Measured properties

| composition | optical gap [eV], measured |
|---|---|
| SrTiO3 (amorphous, film, sol-gel xerogel) | 4.2 |
| As2Te3 (amorphous, photon energy where absorption coefficient is 100 cm-1, optical absorption, 300 K) | 0.7 |